Measured properties

formula	unit cell (lab-measured)
MgSiO3 (R-3, akimotoite (ilmenite type), after decompression from high-pressure run, 298 K)	a = 4.73 Å, c = 13.58 Å
Cs2TeCl6 (J1_1 (K2PtCl6 type))	a = 10.45 Å
Be(OH)2 (orthorhombic C31)	a = 4.64 Å, b = 7.07 Å, c = 4.55 Å
TiSi	b = 3.64 Å
Ag3PO4 (P-43n)	a = 6.01 Å
AlPO4 (berlinite)	a = 4.92 Å, c = 10.91 Å
Cs2NaUCl6	a = 10.94 Å
ErBa2Cu3O7 (orthorhombic)	a = 3.82 Å, b = 3.88 Å, c = 11.66 Å
Mg0.5AlSi2O6 (high-quartz type)	a = 5.17 Å, c = 5.34 Å
NaMnF4 (70 K)	a = 5.75 Å, b = 4.89 Å, c = 5.76 Å
Cu2O (Pn-3m, cuprite)	a = 4.27 Å
Ti3In (P63/mmc, D0_19 (Ni3Sn type), 298 K)	c = 4.76 Å
YbSnS3 (triclinic)	a = 8.3 Å, b = 8.42 Å, c = 11.8 Å
Pb7As9S20 (rathite Ia)	a = 7.91 Å, b = 25.8 Å, c = 8.43 Å
La0.6Sr0.4Co0.8Fe0.2O3 (R-3c, rhombohedral perovskite, before reduction, oxygen content nominal)	a = 5.44 Å, c = 13.25 Å
EuNiGe (EuNiGe type, P21/b setting, unique axis c, gamma 130.22 deg)	a = 7 Å, b = 7.58 Å, c = 6.19 Å